Laboratory data

formula	unit cell (experimental)
HI (Fm-3m, I, 130 K)	a = 6.29 Å